- Al67Ti25Cr8 (Pm-3m, L1_2): Poisson's ratio (experimental) 0.13
- CaSO4 (anhydrite, isotropic polycrystal average): Poisson's ratio (experimental) 0.28
- ZnS (polycrystal, vapor deposited, 298 K): Poisson's ratio (experimental) 0.29
- Si3N4 (ceramic, hot pressed): Poisson's ratio (experimental) 0.22
- SiO2 (amorphous, vitreous silica, under 100 ppm water, 873 K): Poisson's ratio (experimental) 0.182
- Mg1.8Fe0.2SiO4 (olivine, isotropic, derived from measured elastic moduli, 700 K): Poisson's ratio (experimental) 0.252
- Be (isotropic): Poisson's ratio (experimental) 0.05
- SiO2 (amorphous, 298 K): Poisson's ratio (experimental) 0.165